Researchers measured NbC (Fm-3m, B1 (NaCl)) and found that its thermal conductivity is 11.2 W/(m K).
When Y (298 K) is measured, the thermal conductivity is 14.7 W/(m K).
When Pu (monoclinic, 298 K) is measured, the thermal conductivity is 6 W/(m K).
When Sb2Te3 (bulk, approximate, along c) is measured, the thermal conductivity is 1 W/(m K).
When UO2 (Fm-3m, fluorite, 0% porosity, 673 K) is measured, the thermal conductivity is 6.28 W/(m K).
When Cu0.7Zn0.3 (brass, 70% Cu 30% Zn, 373.2 K) is measured, the thermal conductivity is 128 W/(m K).
When B4C is measured, the thermal conductivity is 17 W/(m K).
Researchers measured Si3N4 (ceramic, β, parallel to hot-pressing direction, HIPed 2400 °C, 3.5 wt% Y2O3 additive, 298 K) and found that its thermal conductivity is 80 W/(m K).
When MgO (100% dense, 673 K) is measured, the thermal conductivity is 17 W/(m K).
When W (bcc, 1273 K) is measured, the thermal conductivity is 112.5 W/(m K).
Researchers measured Y3Al5O12 (Ia-3d, Nd-doped, 300 K) and found that its thermal conductivity is 12.5 W/(m K).
When ThO2 (density 9110 kg/m3, 300 K) is measured, the thermal conductivity is 13 W/(m K).